Na2GeS2(OH)2(H2O)5 (orthorhombic) by measurement -> unit cell a = 10.752 Å, b = 13.787 Å, c = 14.15 Å
Fe2SiO4 (olivine) by measurement -> unit cell a = 4.819 Å, b = 10.479 Å, c = 6.087 Å
Ca(VO)Si4O10(H2O)4 (pentagonite) by measurement -> unit cell a = 10.39 Å, b = 14.05 Å, c = 8.975 Å
Ta (bcc) by measurement -> unit cell a = 3.304 Å
ZnVSe2O7 (monoclinic) by measurement -> unit cell a = 7.442 Å, b = 12.53 Å, c = 7.48 Å
CdNd6Si2S14 (hexagonal) by measurement -> unit cell c = 5.646 Å
PrFeO3 (perovskite, cubic or pseudocubic cell) by measurement -> unit cell a = 3.887 Å
Ca (P63/mmc, hcp, above 450 C) by measurement -> unit cell a = 3.98 Å, c = 6.52 Å
Sr10(AsO4)6F2 (apatite) by measurement -> unit cell a = 9.99 Å, c = 7.4 Å
BiK(PO3)4 (type III) by measurement -> unit cell a = 8.16 Å, b = 8.58 Å, c = 7.3 Å
C60I1.6 (body-centred orthorhombic) by measurement -> unit cell a = 17.33 Å, b = 9.99 Å, c = 9.97 Å
Au (fcc) by measurement -> unit cell a = 4.08 Å
U (Im-3m, γ, bcc) by measurement -> unit cell a = 3.53 Å
Sn14In10P21.2I8 (P42/m, type I clathrate) by measurement -> unit cell a = 24.745 Å, c = 11.067 Å
CuIn3Te5 (F-43m, sphalerite) by measurement -> unit cell a = 6.16 Å
LaGaO3 (orthorhombic perovskite, 298 K) by measurement -> unit cell a = 5.494 Å, b = 5.519 Å, c = 7.77 Å
TaC0.38 (β, hexagonal) by measurement -> unit cell a = 3.101 Å, c = 4.937 Å
Cu2GeS3 (cubic, high-temperature allotrope) by measurement -> unit cell a = 5.317 Å
Er3Ni7B2 (P63/mmc, 298 K) by measurement -> unit cell c = 14.248 Å
NiWO4 (powder, wolframite) by measurement -> unit cell a = 4.599 Å, b = 5.661 Å, c = 4.907 Å
Sb2TeSe2 (R-3m, tetradymite type) by measurement -> unit cell c = 29.503 Å
Ag0.51Pd0.49 (film, evaporated film annealed at 673 K, composition from X-ray fluorescence) by measurement -> unit cell a = 3.977 Å
SnSSe (P-3m1, CdI2 type (C6)) by measurement -> unit cell a = 3.723 Å
TiSi2 (C54) by measurement -> unit cell a = 8.275 Å, b = 4.799 Å, c = 8.547 Å